What is the band gap of TlSe? It is 0.74 eV.

$E_g$(Tl2Mn2O7) = 1.6 eV.